Experimental results

GaSb (298 K) by measurement -> heat capacity 11.6 cal/(mol K)
Lu (P63/mmc, hcp, 298 K) by measurement -> heat capacity 6.4 cal/(mol K)